Laboratory data

composition	melting point (measured) [°C]
HgSe (F-43m, zinc blende)	800
CaCl2(H2O)6 (congruent, metastable, under own vapour pressure)	29.95
SnCl2	246
Ag8GeS6 (congruent)	948